Values from experiment

formula & method & unit cell \\
\hline
NaAl3(SO4)2(OH)6 (R-3m, natroalunite, synthesized at 250 C, 113% of stoichiometric water) & experiment & a = 6.982 Å, c = 16.7 Å \\
BaCo4Sb10Sn2 (Im-3, powder, filled skutterudite) & experiment & a = 9.148 Å \\
Cu2ZnSiS4 (orthorhombic) & experiment & c = 6.139 Å \\
Nb0.77Hf0.23 (cubic, quenched from 1000 C) & experiment & a = 3.34 Å \\
NH4BF4 (F-43m, cubic KClO4 type, second modification) & experiment & a = 7.55 Å \\
Ba4TbRu3O12 (R-3m, 12R) & experiment & a = 5.831 Å, c = 29.013 Å \\
KMgF3 (Pm-3m, cubic perovskite) & experiment & a = 4.008 Å \\
Cd10(PO4)6F2 (apatite) & experiment & c = 6.61 Å \\